Forbidden gap
- AuMn: 0 eV
- Au5Al2: 0 eV